compound & method & heat of fusion [kJ/mol] \\
\hline
KNO3 & experiment & 10.8 \\
CsCl (I) & experiment & 20.16 \\
H2S & experiment & 2.3781 \\
Pb & experiment & 4.774 \\
SbCl5 & experiment & 10.04 \\
Eu (bcc) & experiment & 9.1 \\
BrF3 (solid) & experiment & 12.05 \\
MgO & experiment & 77.4 \\
NbC (Fm-3m, B1) & experiment & 91.7 \\
CeBr3 (P63/m) & experiment & 51.88 \\
LiNO3 & experiment & 24.9 \\
CsF & experiment & 21.7 \\
Na2Ti2O5 & experiment & 109.62 \\
Sb & experiment & 19.62 \\
H2SO4 & experiment & 9.877 \\
Rn & experiment & 3.3 \\